Task: give the experimental result for Ge (acceptor, second ionization (Zn-), for Zn).
Answer: defect level above the valence band 0.09 eV

Task: give the experimental result for Si (acceptor, defect configuration uncertain, for Pd).
Answer: defect level above the valence band 0.34 eV

Task: give the experimental result for GaAs (film, acceptor, for Fe).
Answer: defect level above the valence band 0.5 eV

Q: What defect level above the valence band has been measured for Si (donor, interstitial Os, for Os)?
A: 0.3 eV.

Task: give the experimental result for GaAs (acceptor, Ga on As site, shallower of two levels, neutron-irradiated, for Ga antisite, 77 K).
Answer: defect level above the valence band 0.077 eV

Task: give the experimental result for SiC (3C, deep acceptor, approximate, for B).
Answer: defect level above the valence band 0.73 eV

Task: give the experimental result for GaAs (shallow acceptor, Ga site, for Zn).
Answer: defect level above the valence band 0.031 eV

Task: give the experimental result for GaAs (acceptor, hole trap activation energy, Fe-doped LPE material, for Fe).
Answer: defect level above the valence band 0.52 eV

Q: What defect level above the valence band has been measured for Si (substitutional, donor (+/0), DLTS activation energy, for Cu)?
A: 0.207 eV.

Task: give the experimental result for Ge (double acceptor, second ionisation level, for Co).
Answer: defect level above the valence band 0.43 eV

Task: give the experimental result for Si (donor, defect configuration uncertain, for Ag).
Answer: defect level above the valence band 0.33 eV

Q: What defect level above the valence band has been measured for Si (p-type, irradiated at 25 K and annealed above 180 K, for vacancy-oxygen pair)?
A: 1 eV.

Task: give the experimental result for GaP (acceptor, for Cu).
Answer: defect level above the valence band 0.68 eV

Q: What defect level above the valence band has been measured for Ge (acceptor, low concentration, for Ni)?
A: 0.25 eV.

Task: give the experimental result for Si (bistable defect, for Au-Cu pair).
Answer: defect level above the valence band 0.42 eV

Q: What defect level above the valence band has been measured for Si (acceptor, for Zn)?
A: 0.56 eV.